Values from experiment

[measured] LiAlSi2O6(H2O) (at 589 nm, bikitaite, least principal value): refractive index = 1.51
[measured] KBr (at 2000 nm, cubic, 298 K): refractive index = 1.5383
[measured] Ag3AsS3 (at 671 nm, proustite, Li line, in the basal plane): refractive index = 2.979
[measured] SbNbO4 (at 589 nm, stibiocolumbite, least principal value): refractive index = 2.3977